Measured properties

CdDy2S4 (Fd-3m, spinel) by measurement -> band gap 2.5 eV
Fe2O3 (R-3c, α, corundum, approximate) by measurement -> band gap 2.2 eV